compound & method & heat capacity [J/(mol K)] \\
\hline
Be (311 K) & experiment & 17.3 \\